Measured properties

HfO2 (film, at 250 nm, deposited at 250 C) by measurement -> refractive index 2.15